composition, source, density [g/cm³]
"CoAs2 (deformed marcasite, 299 K)", measured, 7.479
"FePO4(H2O)3 (koninckite, specific gravity of mineral)", measured, 2.3
MgH2, measured, 1.38
"MgAl2O4 (Fd-3m, polycrystal, spinel, Raytran spinel)", measured, 3.57